Reported measurements

- ZnO (van der Waals adsorption, for H2, 90 to 195 K): heat of adsorption (lab-measured) 1 kcal/mol
- Co (film, initial heat, for CO): heat of adsorption (lab-measured) 48 kcal/mol
- W (extrapolated to bare surface, polycrystalline wire, for H2): heat of adsorption (lab-measured) 45 kcal/mol
- Fe (film, initial heat, low coverage, evaporated film, for CO): heat of adsorption (lab-measured) 46 kcal/mol
- W (gas phase, for H2): heat of adsorption (lab-measured) 45 kcal/mol
- CoCl2 (zero surface coverage, for 1-chloro-1-butene, 323 to 353 K): heat of adsorption (lab-measured) 10.3 kcal/mol
- Rh ((111) face, low coverage, molecular adsorption, for CO): heat of adsorption (lab-measured) 32 kcal/mol
- W ((110) face, desorption activation energy, state 1, nonactivated adsorption, for Ag): heat of adsorption (lab-measured) 66 kcal/mol
- W ((110) face, bcc, for H): heat of adsorption (lab-measured) 68 kcal/mol
- Ir (dilute layer, chemisorption, for H2): heat of adsorption (lab-measured) 26 kcal/mol
- W ((111) face, for H2): heat of adsorption (lab-measured) 36.5 kcal/mol
- W ((100) face, desorption activation energy, weakly bound, for CH4): heat of adsorption (lab-measured) 7 kcal/mol
- C (powder, graphite, graphitized thermal carbon black, for benzene, 373 K): heat of adsorption (lab-measured) 9.8 kcal/mol
- Ir ((100) face, initial, low coverage (maximum value), for Xe): heat of adsorption (lab-measured) 7.5 kcal/mol
- ZnO (chemisorption, low coverage, surface pre-oxidized in oxygen, for CO2, 298 K): heat of adsorption (lab-measured) 13 kcal/mol